Measurements on K2MnF5(H2O) (P21/m) yield a density of 2.8 g/cm³.
By experiment, one obtains for Zn3Pb3TeV2O14 (cheremnykhite, orthorhombic) a density of 6.4 g/cm³.
By experiment, one obtains for Tb (293 K) a density of 8.3 g/cm³.
By experiment, one obtains for Ca6Al2(OH)12(SO4)3(H2O)26 (P31c, ettringite) a density of 1.8 g/cm³.
By experiment, one obtains for Pb5Sb8S17 (plagionite, synthetic, specific gravity 15/15 C, 288 K) a density of 5.5 g/cm³.
By experiment, one obtains for NiFe2O4 a density of 5.4 g/cm³.
By experiment, one obtains for UO2 (theoretical full density) a density of 11 g/cm³.
By experiment, one obtains for C (Fd-3m, diamond, given as specific gravity) a density of 3.5 g/cm³.
Measurements on CaF2 (cubic, 80 K) yield a density of 3.2 g/cm³.
By experiment, one obtains for Al2SiO5 (andalusite, natural, 298 K) a density of 3.1 g/cm³.
By experiment, one obtains for Pr2(SO4)3(H2O)5 (289 K) a density of 3.2 g/cm³.
Measurements on Ca2SiO4(H2O) (P21/c, hillebrandite) yield a density of 2.7 g/cm³.
By experiment, one obtains for In2O3 (film, ion-beam sputtered at 1400 eV, 95.8% dense) a density of 6.8 g/cm³.
Measurements on Pt0.6466Ir0.3534 (composition converted from weight percent) yield a density of 22 g/cm³.
Measurements on LiAlSi4O10 (petalite, specific gravity of mineral) yield a density of 2.4 g/cm³.
Measurements on Y2SiO4Se (orthorhombic, calculated from X-ray cell) yield a density of 5.2 g/cm³.